Laboratory data

[lab-measured] ZnS (β): elastic constant C12 = 65 GPa
[lab-measured] Ar (Fm-3m, fcc, 82 K): elastic constant C12 = 1.5 GPa
[lab-measured] TiO2 (rutile): elastic constant C12 = 173 GPa
[lab-measured] Sn (I41/amd, β (white tin), tetragonal, adiabatic, 301 K): elastic constant C12 = 58 GPa